Values from experiment

composition, source, diffusion coefficient [cm²/s]
"AgSbS2 (polycrystal, in sulphur vapour, for Sb, 673 K)", measured, 3e-11
"Ti0.505Zr0.495 (intrinsic diffusion coefficient, for Zr, 1073 K)", measured, 5.1e-10
"La1.9Sr0.1NiO4 (K2NiF4 type, tracer D*, oxygen-excess (4+delta), for O, 973 K)", measured, 1e-08
"SiC (effective, slow branch, for O, 2573 K)", measured, 5e-13